## V (enthalpy of atomisation at 298 K, 298 K)
Experimental results
cohesive energy: 515 kJ/mol

## P (atomization enthalpy at 25 C, 298 K)
Experimental results
cohesive energy: 316.7 kJ/mol

## Sc (enthalpy of atomization at 298 K, from standard state, 298 K)
Experimental results
cohesive energy: 377.8 kJ/mol

## Rb (atomisation enthalpy at 298 K, from standard state, 298 K)
Experimental results
cohesive energy: 81.6 kJ/mol

## Ga (standard enthalpy of atomisation at 298 K, 298 K)
Experimental results
cohesive energy: 277 kJ/mol

## TiO (standard enthalpy of atomisation at 298 K, 298 K)
Experimental results
cohesive energy: 1238.8 kJ/mol

## Na2CrO4 (enthalpy of atomisation at 298.15 K, 298.15 K)
Experimental results
cohesive energy: 2950.1 kJ/mol

## Ta (Im-3m, bcc, standard enthalpy of atomisation, 298 K)
Experimental results
cohesive energy: 782 kJ/mol

## Ru (enthalpy of atomisation at 298.15 K, 298.15 K)
Experimental results
cohesive energy: 642.7 kJ/mol

## Cr (Im-3m, bcc, sublimation enthalpy at 298 K, 298 K)
Experimental results
cohesive energy: 396.6 kJ/mol

## Mg (enthalpy of atomisation)
Experimental results
cohesive energy: 150 kJ/mol

## Cs (sublimation enthalpy)
Experimental results
cohesive energy: 79 kJ/mol

## U (orthorhombic, enthalpy of vaporization at 298 K, 298 K)
Experimental results
cohesive energy: 531 kJ/mol

## PbO2 (atomisation enthalpy at 298 K, 298.15 K)
Experimental results
cohesive energy: 970.7 kJ/mol

## FeSe
Experimental results
cohesive energy: 707 kJ/mol

## TaC (Fm-3m, B1)
Experimental results
cohesive energy: 1635 kJ/mol

## Mn (heat of atomization)
Experimental results
cohesive energy: 284 kJ/mol

## Pb (sublimation enthalpy, standard state)
Experimental results
cohesive energy: 197 kJ/mol

## Ru (hcp, enthalpy of atomisation at 298 K, 298 K)
Experimental results
cohesive energy: 651 kJ/mol

## Cs (enthalpy of atomisation at 298.15 K, 298 K)
Experimental results
cohesive energy: 78.6 kJ/mol

## CrO3 (atomisation enthalpy at 298 K, 298.15 K)
Experimental results
cohesive energy: 1733.6 kJ/mol

## Li (atomisation enthalpy at 298 K, from standard state, 298 K)
Experimental results
cohesive energy: 160.7 kJ/mol

## Ag (heat of atomisation)
Experimental results
cohesive energy: 284.6 kJ/mol

## Er (enthalpy of atomization at room temperature, 298 K)
Experimental results
cohesive energy: 317 kJ/mol

## Be (sublimation enthalpy at 298 K, 298 K)
Experimental results
cohesive energy: 324.4 kJ/mol

## Os (atomization enthalpy at 25 C, 298 K)
Experimental results
cohesive energy: 787 kJ/mol

## W (heat of sublimation)
Experimental results
cohesive energy: 851 kJ/mol

## Tm (hexagonal, heat of sublimation, 298 K)
Experimental results
cohesive energy: 243.7 kJ/mol

## Ca (sublimation enthalpy)
Experimental results
cohesive energy: 179 kJ/mol

## P (sublimation enthalpy at 298 K, 298 K)
Experimental results
cohesive energy: 316.5 kJ/mol

## Be (enthalpy of atomization at 298 K, from standard state, 298 K)
Experimental results
cohesive energy: 324.3 kJ/mol

## Eu (sublimation enthalpy at 25 C, 298 K)
Experimental results
cohesive energy: 178.08 kJ/mol